| formula | activation energy of diffusion [eV], measured |
|---|---|
| Si (intrinsic, low boron concentration, for B) | 3.59 |
| Si3N4 (amorphous, film, hydrogen-containing silicon nitride, for Cu) | 1.1 |
| Si (outdiffusion, for Fe, 373 to 773 K) | 0.58 |
| TlAl11O17 (β-alumina, for Tl) | 0.357 |